{"formula": "VB2", "source": "measured", "microindentation hardness [GPa]": 28}
{"formula": "HfB2 (hexagonal)", "source": "measured", "microindentation hardness [GPa]": 28.5}
{"formula": "AlN (hexagonal)", "source": "measured", "microindentation hardness [GPa]": 12}
{"formula": "CoB (1 N load, 298 K)", "source": "measured", "microindentation hardness [GPa]": 23}
{"formula": "NdB4 (298 K)", "source": "measured", "microindentation hardness [GPa]": 19.1}
{"formula": "TiC (film, carbon-deficient diffusion coating on WC-Co hard alloy)", "source": "measured", "microindentation hardness [GPa]": 34}
{"formula": "VO2 (approximate, near the M1-R phase transition temperature)", "source": "measured", "microindentation hardness [GPa]": 6.9}
{"formula": "CrB2 (0.5 N load, 298 K)", "source": "measured", "microindentation hardness [GPa]": 20.6}
{"formula": "Hf3O (cast specimens)", "source": "measured", "microindentation hardness [GPa]": 9.31}
{"formula": "Al2O3 (R-3c, corundum, synthetic sapphire, load 1.96 N)", "source": "measured", "microindentation hardness [GPa]": 25.498}
{"formula": "CrSi2", "source": "measured", "microindentation hardness [GPa]": 11.3}
{"formula": "Cu2SnTe3 (298 K)", "source": "measured", "microindentation hardness [GPa]": 1.97}
{"formula": "Mo2B (tetragonal)", "source": "measured", "microindentation hardness [GPa]": 16.6}
{"formula": "B4C (rhombohedral)", "source": "measured", "microindentation hardness [GPa]": 37}
{"formula": "MoB (film, 100 g load, boride layer grown on metal at 1300 C for 5 h)", "source": "measured", "microindentation hardness [GPa]": 22.1}
{"formula": "CuInTe2", "source": "measured", "microindentation hardness [GPa]": 1.9}
{"formula": "Mo (Berkovich indenter, 2 N load)", "source": "measured", "microindentation hardness [GPa]": 2.23}
{"formula": "Al2O3 (R-3c, sapphire (α), along c)", "source": "measured", "microindentation hardness [GPa]": 19.4}
{"formula": "EuB6 (1 N load, 298 K)", "source": "measured", "microindentation hardness [GPa]": 26.1}